## BaMg(CO3)2 (R32, norsethite, natural)
Experimental results
density: 3.837 g/cm³